{"formula": "PbSe (direct, 300 K)", "source": "measured", "band gap [eV]": 0.26}
{"formula": "GaAs0.20P0.80 (indirect)", "source": "measured", "band gap [eV]": 2.16}
{"formula": "CsZnErTe3 (approximate value)", "source": "measured", "band gap [eV]": 2.12}
{"formula": "Tl2Sn2S5 (monoclinic)", "source": "measured", "band gap [eV]": 1.17}
{"formula": "Si (Fd-3m, diamond, conduction band minimum near X, 300 K)", "source": "measured", "band gap [eV]": 1.12}
{"formula": "CdTe", "source": "measured", "band gap [eV]": 1.58}
{"formula": "Ar (solid, exciton absorption spectrum)", "source": "measured", "band gap [eV]": 14.17}
{"formula": "BaNbO2N (perovskite)", "source": "measured", "band gap [eV]": 1.7}
{"formula": "La2NiO4 (charge-transfer gap of undoped parent, photoemission and inverse photoemission)", "source": "measured", "band gap [eV]": 4.0}
{"formula": "CsSbS6", "source": "measured", "band gap [eV]": 2.25}
{"formula": "GaP (cubic, -43m)", "source": "measured", "band gap [eV]": 2.26}
{"formula": "BaCuSF (P4/nmm, bulk, undoped, 298 K)", "source": "measured", "band gap [eV]": 3.2}
{"formula": "In(OH)3", "source": "measured", "band gap [eV]": 5.17}
{"formula": "Bi0.5Na0.5TiO3 (perovskite)", "source": "measured", "band gap [eV]": 3.0}
{"formula": "VO2 (monoclinic, semiconducting phase, approximate value)", "source": "measured", "band gap [eV]": 0.6}
{"formula": "InAs0.37Sb0.63 (direct, interband magnetooptics, 298 K)", "source": "measured", "band gap [eV]": 0.08}